Experimental results

composition, source, electronic permittivity
"GaAs (F-43m, zincblende, 300 K)", experimental, 10
GaAs (low-frequency limit of interband (electronic) response), experimental, 11
RbF, experimental, 1.9
Bi2Se3 (in the basal plane), experimental, 29